MgSO4(H2O)7 (orthorhombic, 298 K) | experimental | density 1.6 g/cm³
Na (371 K) | experimental | density 0.95 g/cm³
OsO2 (tetragonal) | experimental | density 11 g/cm³
CaSiO3 (P-1, wollastonite, 298 K) | experimental | density 2.9 g/cm³
TiN | experimental | density 5.4 g/cm³
CdS (hexagonal) | experimental | density 4.8 g/cm³
VO2 (tetragonal, theoretical density) | experimental | density 4.7 g/cm³
CdSiAs2 (I-42d, chalcopyrite, from lattice constants) | experimental | density 5.1 g/cm³
NaAlSiO4 (carnegieite, triclinic) | experimental | density 2.5 g/cm³
Zr (initial density of shock samples) | experimental | density 6.5 g/cm³
CdCl2 (hexagonal) | experimental | density 4.1 g/cm³
Na2SO4(H2O)10 (mirabilite, printed as relative density) | experimental | density 1.5 g/cm³
NiSb2 (Pnnm, marcasite, 298 K) | experimental | density 8 g/cm³
Sb (α (rhombohedral), 299 K) | experimental | density 6.7 g/cm³
Ba3Cu0.8Zn0.8Mn0.4Fe24O41 (P63/mmc, ceramic, Z-type hexaferrite, 298 K) | experimental | density 5.3 g/cm³
UO2(OH)2 (α) | experimental | density 6.7 g/cm³
Se (α, monoclinic) | experimental | density 4.5 g/cm³
MoI2 (given as specific gravity) | experimental | density 5.3 g/cm³
Cs0.3V2O5 (hexagonal) | experimental | density 3.5 g/cm³
UGaCo (5 K) | experimental | density 12 g/cm³
Mg3P2 (cubic, 298 K) | experimental | density 2.1 g/cm³
NaLiZrSi6O15 (Cmce, zektzerite, measured specific gravity) | experimental | density 2.8 g/cm³
RhSbS (pyrite type, ordered, 298 K) | experimental | density 7.8 g/cm³
TiS | experimental | density 4.5 g/cm³
BeAl2O4 (chrysoberyl, alexandrite variety, mean of results) | experimental | density 3.6 g/cm³
Cu (whisker) | experimental | density 9 g/cm³
Te(SeO3)O (Cc) | experimental | density 4.9 g/cm³
Ca3(PO4)2 (R3c, β) | experimental | density 3.1 g/cm³
Ga (given as specific gravity) | experimental | density 5.9 g/cm³
TbN | experimental | density 9.6 g/cm³
KCl0.145Br0.855 (approximate, 290 K) | experimental | density 2.6 g/cm³
Cu (polycrystal, annealed, oxygen-free high-conductivity copper) | experimental | density 8.9 g/cm³